NaLa(WO4)2's bandgap is approximately 4.07 eV.

Another example is lanthanum stannate, with a bandgap of 4.5 eV.